Experiment gives NH4B5O8(H2O)4 a piezoelectric coefficient d32 of -6.6 pC/N.

Experiment gives Gd2(MoO4)3 a piezoelectric coefficient d32 of 0.2 pC/N.

Experiments find that BaTiO3 has a piezoelectric coefficient d32 of -77 pC/N.

Experiments find that BaMgF4 has a piezoelectric coefficient d32 of -4.1 pC/N.